Researchers measured Ba2FeReO6 (Fm-3m, double perovskite, 90-97% B-site order) and found that its Curie temperature is 340 K.
When La(Fe0.9Si0.1)13B0.06 (Fm-3c, NaZn13 type) is measured, the Curie temperature is 194 K.